Experimental results

Q: What unit cell has been measured for Se(SeCN)2 (orthorhombic)?
A: a = 10.07 Å, b = 13.35 Å, c = 4.48 Å.

Q: What unit cell has been measured for In0.53Ga0.47As (zincblende)?
A: a = 5.869 Å.

Q: What unit cell has been measured for Al2O3 (R-3c, corundum, 100 K)?
A: a = 4.756 Å, c = 12.982 Å.

Task: give the experimental result for Zn2TiO4 (P4122, ceramic, tetragonal 1:1 ordered spinel, slowly cooled; axes of pseudocubic spinel cell, not primitive cell).
Answer: unit cell a = 8.49 Å, c = 8.42 Å

Task: give the experimental result for Zn5.5Ca2.5(AlO2)16(PO2)16(H3O2)16(H2O)32 (kehoeite).
Answer: unit cell a = 13.7 Å

Task: give the experimental result for CoPt3 (disordered state, 1073 K).
Answer: unit cell a = 3.829 Å

Task: give the experimental result for Mn2P (hexagonal).
Answer: unit cell a = 6.092 Å, c = 3.457 Å

Q: What unit cell has been measured for HoPO4 (I41/amd, xenotime)?
A: a = 6.877 Å, c = 6.018 Å.

Q: What unit cell has been measured for MnSm3AlS7 (P63)?
A: a = 9.791 Å, c = 6.1 Å.

Q: What unit cell has been measured for YbS (Fm-3m)?
A: a = 5.691 Å.

Task: give the experimental result for SbSI (paraelectric orthorhombic, 308 K).
Answer: unit cell a = 8.52 Å, b = 10.13 Å, c = 4.1 Å

Q: What unit cell has been measured for C60 (fcc fullerite, after 9.5 GPa treatment at 300 K)?
A: a = 14.17 Å.